compound	static permittivity (experimental)
Ca0.9Sm0.1Mg0.05Ti0.95O3 (ceramic, at 3.2 GHz)	87
Si3N4 (at 1 MHz, 298 K)	9.4
BaMgF4 (constant strain, along c)	8.5
CdS (wurtzite, unclamped, in the basal plane)	9.3